Experimental results

Experiments find that Gd (changes rapidly with temperature near here, 313 K) has a linear thermal expansion coefficient of 4 10⁻⁶/K. Experiment gives W2C (298 to 773 K) a linear thermal expansion coefficient of 3.6 10⁻⁶/K.